| formula | unit cell, experimental |
|---|---|
| NiFeCrO4 (Fd-3m, cubic spinel, 298 K) | a = 8.301 Å |
| Bi2Se3 | a = 4.14 Å, c = 28.59 Å |
| Si3W5 (tI32) | a = 9.56 Å |
| CaMg(CO3)2 (dolomite) | a = 4.803 Å, c = 15.984 Å |
| YNbO4 (I41/a, scheelite) | a = 5.16 Å, c = 10.91 Å |
| Ca0.2Sr0.8AlSiN3 (orthorhombic) | c = 5.149 Å |
| Cl2 (orthorhombic, 113 K) | a = 6.29 Å, b = 4.5 Å, c = 8.21 Å |
| K2ZrSi3O9(H2O) (kostylevite) | a = 13.171 Å, b = 11.717 Å, c = 6.565 Å |
| InN | a = 3.533 Å, c = 5.692 Å |
| Sr6Sb4Mn3O14(OH)10 (I-43d, powder, garnet-type (hydrogarnet-like), cubic) | a = 13.137 Å |
| In3Tm (Pm-3m, ordered Cu3Au type) | a = 4.561 Å |
| NbSe2 (2H) | a = 3.442 Å |
| Sr (P63/mmc, hcp, higher-temperature allotrope) | a = 4.32 Å, c = 7.06 Å |
| CdKP3O9 (P-6c2, benitoite type) | a = 6.78 Å, c = 10.148 Å |
| BaNd2ZnO5 (I4/mcm) | a = 6.747 Å, c = 11.537 Å |
| MgBr2(H2O)6 (MgCl2·6H2O type, monoclinic) | a = 10.25 Å, b = 7.4 Å |